{"formula": "As4S3 (Pnma, dimorphite, calculated from X-ray cell)", "source": "experimental", "density [g/cm³]": 3.6}
{"formula": "SnI4(TeS7)(S8)2", "source": "experimental", "density [g/cm³]": 2.97}
{"formula": "LuBO3 (Ce-doped scintillator)", "source": "experimental", "density [g/cm³]": 7.4}
{"formula": "WF4O", "source": "experimental", "density [g/cm³]": 5.07}
{"formula": "MgSO4(H2O) (kieserite)", "source": "experimental", "density [g/cm³]": 2.55}
{"formula": "Al2O3 (α)", "source": "experimental", "density [g/cm³]": 3.96}
{"formula": "SN (polymeric (SN)x)", "source": "experimental", "density [g/cm³]": 2.19}
{"formula": "Rb (printed as specific gravity, 293 K)", "source": "experimental", "density [g/cm³]": 1.53}